Values from experiment

Experiment gives CoSb3 (skutterudite, approximate, p-type, from transport) a hole mass of 0.16 m_e. Experiment gives PbSe (band curvature mass, longitudinal) a hole mass of 0.095 m_e. Experiment gives GaAs (heavy holes) a hole mass of 0.53 m_e. Experiment gives Ge (heavy holes) a hole mass of 0.36 m_e.